Measured properties

Measurements on ThO2 (face-centered cubic) yield a unit cell of a = 5.59 Å.
Measurements on Mg2Tl (hexagonal, approx. C22 (Fe2P type)) yield a unit cell of a = 8.12 Å, c = 7.35 Å.